{"formula": "PrBa2Cu2NbO8 (Cu sublattice, for Cu)", "source": "experimental", "Néel temperature [K]": 340}
{"formula": "NaMn2O4 (zigzag-chain Mn2O4 type (non-spinel), bulk magnetic transition, highly disordered AF order)", "source": "experimental", "Néel temperature [K]": 39}
{"formula": "FeV2S4", "source": "experimental", "Néel temperature [K]": 131}
{"formula": "YbRh2Si2", "source": "experimental", "Néel temperature [K]": 0.065}
{"formula": "UIrGe", "source": "experimental", "Néel temperature [K]": 16}
{"formula": "EuTe", "source": "experimental", "Néel temperature [K]": 9.58}
{"formula": "NiCO3 (approximate)", "source": "experimental", "Néel temperature [K]": 25}
{"formula": "TbH2.10", "source": "experimental", "Néel temperature [K]": 40}